Researchers measured Cd84Yb16 (icosahedral quasicrystal, 298 K) and found that its thermal conductivity is 9.4 W/(m K).

Researchers measured CaF2 (cubic, 500 K) and found that its thermal conductivity is 5.5 W/(m K).

When Si3N4 (ceramic, hot-pressed) is measured, the thermal conductivity is 34 W/(m K).

Researchers measured Mg (293 K) and found that its thermal conductivity is 155 W/(m K).

When NiO (ceramic, sintered, corrected to full density, 1073 K) is measured, the thermal conductivity is 4.6 W/(m K).

When Nb (Im-3m, bcc, 473 K) is measured, the thermal conductivity is 56 W/(m K).

When Bi0.5Sb1.5Te3 (lattice part, nanostructured bulk, 473 K) is measured, the thermal conductivity is 0.35 W/(m K).

Researchers measured Al (99.99% purity, 298 K) and found that its thermal conductivity is 244 W/(m K).

Researchers measured U (673 K) and found that its thermal conductivity is 36 W/(m K).

When H2O (ice, 253.2 K) is measured, the thermal conductivity is 2.4 W/(m K).

Researchers measured Yb0.05Y0.95AlO3 (along c, 199 K) and found that its thermal conductivity is 11 W/(m K).

When Ti (polycrystal, commercially pure, 273 K) is measured, the thermal conductivity is 20 W/(m K).